Measurements on Ti2SC (along a) yield a linear thermal expansion coefficient of 8.5 10⁻⁶/K.
By experiment, one obtains for Fe (573 K) a linear thermal expansion coefficient of 15.18 10⁻⁶/K.
Measurements on SiB6 yield a linear thermal expansion coefficient of 6.3 10⁻⁶/K.
By experiment, one obtains for Al2O3 (sapphire, derivative of smooth fit to measured expansion, along 59° from c axis, 293 K) a linear thermal expansion coefficient of 5.38 10⁻⁶/K.
Measurements on Al2O3 (R-3c, sapphire, along c, 700 to 750 K) yield a linear thermal expansion coefficient of 9.3 10⁻⁶/K.
Measurements on Ga0.516In0.484P (298 K) yield a linear thermal expansion coefficient of 5.3 10⁻⁶/K.
By experiment, one obtains for Yb (polycrystal, 10 K) a linear thermal expansion coefficient of 1.285 10⁻⁶/K.
By experiment, one obtains for Au (100 K) a linear thermal expansion coefficient of 11.9 10⁻⁶/K.
By experiment, one obtains for Y2Mo3O12 (8 mol% Ce3+ doped, after release of crystal water) a linear thermal expansion coefficient of 2.27 10⁻⁶/K.
Measurements on Pr (P63/mmc, polycrystal, double c.p.h., 800 K) yield a linear thermal expansion coefficient of 7.3 10⁻⁶/K.
By experiment, one obtains for CdS (along c, 77 to 298 K) a linear thermal expansion coefficient of 2.1 10⁻⁶/K.
By experiment, one obtains for Cu (oxygen-free copper, 293 K) a linear thermal expansion coefficient of 17 10⁻⁶/K.